Values from experiment

[lab-measured] (NH4)6Tb4(SO4)9(H2O)2: monoclinic angle β = 95 °
[lab-measured] O (α, below -249.283 C): monoclinic angle β = 133 °
[lab-measured] Pb0.5Cr5Te8 (monoclinic): monoclinic angle β = 105 °
[lab-measured] Mg(UO2)2Si2O7(H2O)6 (sklodowskite): monoclinic angle β = 96 °
[lab-measured] RbHoP2O7 (NaFeP2O7 (I) type): monoclinic angle β = 105 °
[lab-measured] SrCl2(H2O)2 (monoclinic): monoclinic angle β = 106 °
[lab-measured] Ba2Mn8O16 (hollandite): monoclinic angle β = 91 °
[lab-measured] NaCu2(OH)(H2O)(SO4)2 (natrochalcite): monoclinic angle β = 119 °